Task: give the experimental result for Eu(OH)3 (hexagonal).
Answer: unit cell a = 6.32 Å, c = 3.62 Å

Task: give the experimental result for WP2 (β, MoP2 type).
Answer: unit cell a = 3.166 Å, b = 11.161 Å, c = 4.973 Å

Q: What unit cell has been measured for Ba(Mg0.5Os0.5)O3 (Fm-3m, (NH4)3FeF6 type)?
A: a = 8.08 Å.

Task: give the experimental result for La6CoGe2S14 (hexagonal).
Answer: unit cell c = 5.811 Å

Q: What unit cell has been measured for BaPbO3 (Pm-3m, cubic perovskite)?
A: a = 4.273 Å.

Q: What unit cell has been measured for AlPS4 (β, orthorhombic)?
A: a = 5.61 Å.

Q: What unit cell has been measured for CuCr2Se3Cl (Fd-3m, spinel)?
A: a = 10.377 Å.

Task: give the experimental result for CrO3 (distorted ReO3 type, 298 K).
Answer: unit cell b = 4.77 Å, c = 5.7 Å

Q: What unit cell has been measured for CaCO3 (calcite)?
A: a = 4.99 Å, c = 17.061 Å.

Q: What unit cell has been measured for ThN1.23H (fcc)?
A: a = 5.614 Å.

Q: What unit cell has been measured for HgSn10 (P6/mmm)?
A: a = 3.2 Å, c = 2.98 Å.

Q: What unit cell has been measured for CoS2 (Pa-3, cattierite, natural mineral, minor Ni and Fe)?
A: a = 5.52 Å.

Task: give the experimental result for Ag11In4Sb57Te28 (R-3m, A7, after decompression from high pressure).
Answer: unit cell a = 4.348 Å, c = 10.975 Å

Q: What unit cell has been measured for InSe (γ-3R, undoped, melt-grown)?
A: c = 25 Å.

Q: What unit cell has been measured for Mn0.82Fe0.07Mg0.09Ca0.02SiO3 (pyroxmangite, C-1 cell, Z = 28, natural crystal)?
A: a = 9.69 Å, b = 10.505 Å, c = 17.391 Å.

Q: What unit cell has been measured for La (Fm-3m, β, fcc, phase stable above 613 K)?
A: a = 5.304 Å.

Q: What unit cell has been measured for CaO (Fm-3m, sodium chloride structure, 298 K)?
A: a = 4.8 Å.

Q: What unit cell has been measured for Co3S4 (Fd-3m, spinel)?
A: a = 9.399 Å.

Q: What unit cell has been measured for SrTiO3 (Pm-3m, cubic perovskite type (E21))?
A: a = 3.92 Å.

Task: give the experimental result for PrNi2B2C (I4/mmm, 298 K).
Answer: unit cell a = 3.712 Å

Task: give the experimental result for MgHg (CsCl type).
Answer: unit cell a = 3.447 Å

Q: What unit cell has been measured for KO2 (I4/mmm, low-temperature, CaC2 type, larger face-centred tetragonal cell)?
A: a = 5.704 Å.

Task: give the experimental result for Ga2PbGeSe6 (orthorhombic).
Answer: unit cell b = 7.581 Å, c = 12.158 Å

Q: What unit cell has been measured for Be (P63/mmc, hcp)?
A: a = 2.285 Å, c = 3.583 Å.